- NaHg (incongruent (peritectic)): melting point (measured) 219 °C
- Sb2S3 (Pnma, stibnite, under exclusion of oxygen): melting point (measured) 565 °C
- P2S3: melting point (measured) 290 °C
- Ir3Si5 (incongruent, peritectic): melting point (measured) 1400 °C
- IBr (orthorhombic): melting point (measured) 42 °C
- FeO (Fm-3m, NaCl type): melting point (measured) 1420 °C
- Co0.49Al0.51 (Pm-3m, B2): melting point (measured) 1630 °C
- Pb2B2O5: melting point (measured) 497 °C
- ZrBe13: melting point (measured) 1930 °C
- Al2O3 (R-3c, sapphire, Ti-doped): melting point (measured) 2050 °C
- Zr4Si3 (incongruent (peritectic)): melting point (measured) 2220 °C
- Cs2BeF4 (α): melting point (measured) 793 °C
- Pt0.779Rh0.221 (Pt-13 wt% Rh alloy): melting point (measured) 1860 °C
- Fe2B (approximate): melting point (measured) 1390 °C
- Mo (Im-3m, bcc): melting point (measured) 2610 °C
- Fe (Im-3m, δ (bcc)): melting point (measured) 1530 °C
- MnBr2 (P-3m1, C6): melting point (measured) 698 °C
- NaMnCl3: melting point (measured) 428 °C
- Ba: melting point (measured) 715 °C
- P6N6Cl12 (hexamer): melting point (measured) 91 °C
- W5Si3 (incongruent (peritectic)): melting point (measured) 2370 °C
- Ca3TaGa3Si2O14 (ordered langasite type): melting point (measured) 1350 °C
- CaZrO3: melting point (measured) 2330 °C
- SrCl2: melting point (measured) 873 °C
- Ti3In4 (incongruent): melting point (measured) 796 °C
- TiO2 (P42/mnm, rutile): melting point (measured) 1840 °C
- Ba(OH)2(H2O)8 (incongruent): melting point (measured) 78 °C
- ThN (congruent): melting point (measured) 2790 °C
- TiF3 (hexagonal): melting point (measured) 1200 °C
- MgBr2(H2O)6 (monoclinic crystal): melting point (measured) 172 °C
- Ti2O3 (β): melting point (measured) 1800 °C
- Zn2SiO4 (rhombohedral): melting point (measured) 1510 °C